Measured properties

Experiment gives MoTe2 (exfoliated channel, flat-band condition, with Pt) a Schottky barrier for holes of 40 meV.